Measured properties

According to lab measurements, FeCO3 (R-3c, calcite type) has a density of 3.96 g/cm³.

According to lab measurements, Ni(OH)2 (P-3m1, theophrastite, calculated from X-ray cell) has a density of 3.95 g/cm³.

In the laboratory, Na2HAsO4(H2O)7 (monoclinic, 298 K) shows a density of 1.87 g/cm³.

In the laboratory, TiO2 (I41/amd, anatase, specific gravity) shows a density of 3.9 g/cm³.